Experimental results

Ni50Mn25Ga20Fe5 (austenite, nominal composition) | experimental | Curie temperature 396 K
Tb (lower transition, from antiferromagnetic state) | experimental | Curie temperature 220 K
Gd3Al2 | experimental | Curie temperature 275 K
Co2MnGa (Fm-3m, L2_1 Heusler) | experimental | Curie temperature 694 K
Fe2.94O4 (magnetite, slightly oxidised magnetite, from average hyperfine field) | experimental | Curie temperature 871 K
Cu1.4Fe1.6O3.6F0.4 (Fd-3m, spinel) | experimental | Curie temperature 643 K
GdCo0.15Al1.85 (Fd-3m, C15) | experimental | Curie temperature 20 K
GdCo11.5Fe0.5B6 | experimental | Curie temperature 155 K
Dy (P63/mmc, hcp, spiral state above) | experimental | Curie temperature 85 K
Y2Fe17 | experimental | Curie temperature 332 K
Tb3Co1.5Fe2Ge1.5O12 | experimental | Curie temperature 228 K
(Y3Fe5O12)0.4(Ca3Fe2Si3O12)0.6 (ferrimagnetic garnet, listed as Néel temperature) | experimental | Curie temperature 305 K